Reported measurements

[experimental] In0.53Ga0.47As (with In0.52Al0.48As, In0.52Al0.48As's edge is higher): size of the conduction band offset = 520 meV
[experimental] In0.53Ga0.47As (lattice-matched, with InP): size of the conduction band offset = 210 meV